Laboratory data

Researchers measured ZnS (F-43m, zincblende, for Zn-S) and found that its bond length is 2.345 Å. When C (graphite, for C-C) is measured, the bond length is 1.41 Å.